Values from experiment

## SmTi0.5W0.5O4 (ceramic, at 5.5 GHz)
Lab-measured results
static permittivity: 21.5